Laboratory data

Ir (at 1000 nm) | measured | reflectance 77 %